Laboratory data

When Ca5(CrO4)3Cl (β, apatite, along c, 973 to 1073 K) is measured, the linear thermal expansion coefficient is 23 10⁻⁶/K.
When Ag0.964Sb0.036 (well-annealed alloy, 4 wt% Sb, provisional, 400 K) is measured, the linear thermal expansion coefficient is 20 10⁻⁶/K.